Values from experiment

composition, source, refractive index
GaAs (at 10000 nm), lab-measured, 3.273